Reported measurements

compound & method & Knoop hardness [kgf/mm²] \\
\hline
AlN (hexagonal) & experiment & 1300 \\
SiO2 (quartz, approximate) & experiment & 800 \\
MgO (Fm-3m, rock salt, 293 K) & experiment & 450 \\
Ta2C (β, hexagonal) & experiment & 1000 \\
ZnSe (cubic, 100 g load) & experiment & 105 \\
SiB6 (polycrystal, 100 g load, hot-pressed) & experiment & 1900 \\
Al (fcc) & experiment & 15 \\
B & experiment & 2900 \\
Mo2C (typical value) & experiment & 1800 \\
Au & experiment & 69 \\
CaF2 & experiment & 163 \\
Al2O3 (R-3c, α, 100 g load, approximate) & experiment & 2000 \\
BeAl2O4 (Pnma, olivine, approximate) & experiment & 2000 \\
Mo2C ((0001) face, 100 g load, long diagonal perpendicular to a1, as-grown, 298 K) & experiment & 1560 \\
W (Im-3m, (110) face, bcc, along [1-11]) & experiment & 360 \\
NaCl (Fm-3m, (100) face, NaCl structure, along [100]) & experiment & 17.1 \\
TiN (film, HK 0.05, 4 um random arc coating on cemented carbide) & experiment & 3300 \\
B (CVD fibre on tungsten core) & experiment & 3200 \\
TiB2 (P6/mmm, ceramic, HK0.1, >95% dense, 873 K) & experiment & 1050 \\
Ge ((110) face, 298 K) & experiment & 780 \\
Al2O3 (R-3c, α (sapphire), along c) & experiment & 2000 \\
TiC & experiment & 2370 \\
As2S3 (amorphous) & experiment & 190 \\
Cu (10 g load, mechanically polished) & experiment & 36.3 \\